Reported measurements

[lab-measured] Al2O3 (ceramic, at 1-30 GHz, 298 K): static permittivity = 9
[lab-measured] BaTiO3 (ceramic, 93% dense, blacklight sintered, 298 K): static permittivity = 5000